Experimental results

composition, source, static permittivity
"AlN (P63mc, film, wurtzite, at 1 kHz, epitaxial on (0001) Al2O3, along c)", experimental, 11
"PbZr0.52Ti0.48O3 (film, DC magnetron sputtered film)", experimental, 194
"Ca0.7Nd0.3Ti0.7Al0.3O3 (ceramic, microwave frequency, sintered at 1450 C)", experimental, 44
"DyTiNb0.05Ta0.95O6 (ceramic, at 5.7 GHz)", experimental, 19
BeO (microwave substrate data), experimental, 6.6
ZnO (in the basal plane), experimental, 9.2
"SrGeO3 (powder, perovskite, approximate, powder compact, capacitance at 100 kHz, decompressed high-pressure phase)", experimental, 100
"Ba4Sm9.333(Ti0.8Sn0.2)18O54 (ceramic, at microwave frequency)", experimental, 59
"Bi12SiO20 (ceramic, microwave frequency)", experimental, 38
"Hf0.5Zr0.5O2 (film, 10 nm film, 1 kHz, zero bias, oxygen-deficient (0.1 s ozone dose), mixed orthorhombic/tetragonal)", experimental, 61
"Al2O3 (R-3c, sapphire, 1 kHz to 10 GHz, in the basal plane, 573 K)", experimental, 9.6
"Si (Fd-3m, diamond, 300 K)", experimental, 12
"Ba4(Nd0.8Bi0.2)9.3333Ti18O54 (ceramic, microwave frequency)", experimental, 92
"SrTiO3 (film, at 1 GHz, approximate, epitaxial (100) film on LaAlO3)", experimental, 150
"Al2O3 (sapphire, recommended, microwave range, along c)", experimental, 12
Pb5Ge3O11 (at 1 kHz), experimental, 40